Laboratory data

Nb5Si3 | lab-measured | melting point 2484 °C
Li3N (P6/mmm, hexagonal) | lab-measured | melting point 840 °C
Pd (Fm-3m, fcc) | lab-measured | melting point 1554 °C
Pd2Sb (incongruent) | lab-measured | melting point 580 °C
LaF3 (tysonite) | lab-measured | melting point 1493 °C
SrI2(H2O)6 | lab-measured | melting point 84 °C
SF6 (under pressure) | lab-measured | melting point -50.7 °C
TlTbSe2 (incongruent) | lab-measured | melting point 1292 °C
VSi2 (less pure starting materials (94.2% V)) | lab-measured | melting point 1655 °C
FeCl2(H2O)4 | lab-measured | melting point 90 °C
KPb2Cl5 | lab-measured | melting point 440 °C
Ca3N2 | lab-measured | melting point 1200 °C
BaBr2 (orthorhombic) | lab-measured | melting point 857 °C
Sb2S3 (stibnite) | lab-measured | melting point 550 °C
Cr2Nb (approximate) | lab-measured | melting point 1770 °C
Ge (historical value from time of discovery) | lab-measured | melting point 947 °C